Values from experiment

Researchers measured Ti (hexagonal, 873 K) and found that its elastic constant C11 is 132.2 GPa.
Researchers measured Pr (hexagonal, 298 K) and found that its elastic constant C11 is 49.4 GPa.